Measured properties

GaAs (n-type, 300 K) was studied experimentally, and its thermal conductivity equals 0.44 W/(cm K). As measured, U (273 K) is found to have a thermal conductivity of 0.286 W/(cm K). SiC (P63mc, wurtzite, listed c/a implies six-layer (6H) cell) was studied experimentally, and its thermal conductivity equals 4.9 W/(cm K). PbTe (Fm-3m, rocksalt, 300 K) was studied experimentally, and its thermal conductivity equals 0.02 W/(cm K). Al2O3 (R-3c, ceramic, α, 99.9% pure, grain size 1-6 um, density 3.96 g/cm3, 373 K) was studied experimentally, and its thermal conductivity equals 0.27 W/(cm K). Na (Im-3m, bcc, 295 K) was studied experimentally, and its thermal conductivity equals 1.4 W/(cm K). ZrO2 (ceramic, sample density 5.48 g/cm3, 1127.2 K) was studied experimentally, and its thermal conductivity equals 0.0192 W/(cm K). Sb (273 K) was studied experimentally, and its thermal conductivity equals 0.245 W/(cm K). As measured, AlN (2H) is found to have a thermal conductivity of 2.85 W/(cm K). Ti (average from room temperature to melting point, 298 to 1943 K) was studied experimentally, and its thermal conductivity equals 0.216 W/(cm K). As measured, KGd(WO4)2 (Nd-doped laser crystal) is found to have a thermal conductivity of 0.03 W/(cm K). Zr (purity at least 99.9%, 5 K) was studied experimentally, and its thermal conductivity equals 0.549 W/(cm K). BeO (300 K) was studied experimentally, and its thermal conductivity equals 3.1 W/(cm K). As measured, Au (99.999+% pure, recommended value, 80 K) is found to have a thermal conductivity of 3.52 W/(cm K). As measured, C (diamond) is found to have a thermal conductivity of 24 W/(cm K). As measured, WC (simple hexagonal) is found to have a thermal conductivity of 1.21 W/(cm K). As measured, Al2O3 (R-3c, corundum, along c, 398.6 K) is found to have a thermal conductivity of 0.251 W/(cm K). As measured, U0.823Mo0.177 (298 K) is found to have a thermal conductivity of 0.148 W/(cm K). As measured, Al (purity at least 99.9%, 13 K) is found to have a thermal conductivity of 71.5 W/(cm K). As measured, Bi2Te2.25Se0.75 (n-type) is found to have a thermal conductivity of 0.0133 W/(cm K). As measured, Cu2O (99.9% pure, crystals with polycrystalline interface, 296.6 K) is found to have a thermal conductivity of 0.0544 W/(cm K). As measured, GaSb (cubic, 300 K) is found to have a thermal conductivity of 0.33 W/(cm K). As measured, Ge (p-type, acceptor concentration about 1e14 cm-3, 10 K) is found to have a thermal conductivity of 18 W/(cm K). W (2000 K) was studied experimentally, and its thermal conductivity equals 1.01 W/(cm K).